compound & method & superconducting temperature [K] \\
\hline
YBa2Cu3O6.81 (film, resistive onset, oxygen content inferred from c) & experiment & 86 \\
CoLa3 (Pnma, D0_20) & experiment & 4 \\
NbN (film, 5.8 nm thick polycrystalline film, 2 um wide strip) & experiment & 8.3 \\
Bi3Rh (orthorhombic) & experiment & 3.2 \\